Measured properties

[experimental] MnTe (atomically ordered): magnetic order = antiferromagnetic
[experimental] Rb2FeF4: magnetic order = antiferromagnetic